Laboratory data

Experiment gives Ba7.93Ga15.76Ge0.08Sn30.24 (I-43m, type-VIII clathrate, n-type, Sn flux, 300 K) a unit cell of a = 11.596 Å. Experiment gives MoO3(H2O)2 (293 K) a unit cell of a = 10.476 Å, b = 13.822 Å, c = 10.606 Å. Experiments find that PbTiO3 (Pm-3m, cubic perovskite, 763 K) has a unit cell of a = 3.97 Å. Experiment gives LiBi (α, tetragonal) a unit cell of a = 3.361 Å, c = 4.247 Å. Experiment gives Cu2BaGeSe4 (trigonal) a unit cell of c = 16.355 Å. Experiment gives AlPS4 (β, orthorhombic) a unit cell of b = 5.759 Å. Experiments find that LaNi3.95Co0.75Al0.3 has a unit cell of a = 5.038 Å, c = 4.011 Å. Experiment gives Ni0.8Zn0.2Fe2O4 (Fd-3m, powder, spinel, sol-gel, calcined at 750 °C) a unit cell of a = 8.404 Å. Experiment gives Y3Al2Fe3O12 (Ia-3d, powder, garnet) a unit cell of a = 12.21 Å. Experiment gives Bi8TiO14 (I23) a unit cell of a = 10.19 Å. Experiment gives HoFeO3 (powder, orthorhombic perovskite, Pbnm setting) a unit cell of a = 5.284 Å, b = 5.593 Å, c = 7.621 Å. Experiment gives PrNi2Ge2 (I4/mmm, CeAl2Ga2 type) a unit cell of a = 4.136 Å, c = 9.844 Å. Experiment gives Cd(NH3)6(SO3F)2 (Fm-3m, K2PtCl6 type (J1_1)) a unit cell of a = 11.64 Å. Experiment gives Zn2Ag0.62H0.38P3O10(H2O)9 a unit cell of a = 10.473 Å, b = 10.683 Å, c = 8.629 Å. Experiment gives SmFe10Si2 (I4/mmm, ThMn12 type) a unit cell of a = 8.467 Å, c = 4.755 Å. Experiment gives CuMnO2 (crednerite, synthetic) a unit cell of b = 2.884 Å.